Reported measurements

composition, source, monoclinic angle β [°]
Cd2.85Mg0.15(PO4)2 (β-Zn3(PO4)2 type), lab-measured, 121
In2NiMnO6 (double perovskite), lab-measured, 90
NaCa2B9O14(OH)4(H2O)2 (studenitsite), lab-measured, 99
Pb2As2S5 (dufrénoysite), lab-measured, 90